Reported measurements

compound & method & heat of fusion [kJ/mol] \\
\hline
Ti3O5 (B (high-temperature solid)) & experiment & 138.07 \\
Fe3O4 & experiment & 138.07 \\
Tl & experiment & 4.1422 \\
Tl2CO3 & experiment & 18 \\
Fe3O4 & experiment & 138 \\
Ru (hcp) & experiment & 38.8 \\
Cs2SO4 (hexagonal) & experiment & 36.4 \\
TaCl5 & experiment & 35.15 \\
Mg5Ga2 & experiment & 47.91 \\
Ag & experiment & 11.63 \\
Cs2SO4 (I) & experiment & 35.69 \\
NH3 (solid) & experiment & 5.653 \\